Measurements on Mg2Si yield a zone-centre TO phonon of 278 cm⁻¹.
Measurements on LiCl (film, 298 K) yield a zone-centre TO phonon of 203 cm⁻¹.